K2Ce(NO3)5(H2O)2 (at 1064.2 nm, d31, magnitude; sign opposite to d32) | experimental | second-harmonic coefficient 1.13 pm/V
Se (point group 32, d11) | experimental | second-harmonic coefficient 150 pm/V
CuBr (at 10600 nm, cubic, d14) | experimental | second-harmonic coefficient 8.04 pm/V
Ag3AsS3 (proustite, d22) | experimental | second-harmonic coefficient 25.5 pm/V
NH4H2PO4 (d14) | experimental | second-harmonic coefficient 0.47 pm/V
BaTiO3 (at 1058 nm, tetragonal, d33) | experimental | second-harmonic coefficient -5.7 pm/V
LiIO3 (at 1064 nm, α, d31) | experimental | second-harmonic coefficient 4.96 pm/V
LiTaO3 (3m, d31, congruent, fundamental 1064 nm where available) | experimental | second-harmonic coefficient -1 pm/V
Ag3AsS3 (at 1150 nm, proustite, d31) | experimental | second-harmonic coefficient 15 pm/V
LiB3O5 (at 1064 nm, d32) | experimental | second-harmonic coefficient 0.67 pm/V
BaB2O4 (R3c, β, d16) | experimental | second-harmonic coefficient -2.3 pm/V
HgGa2S4 (I-4, defect chalcopyrite, d36) | experimental | second-harmonic coefficient 34 pm/V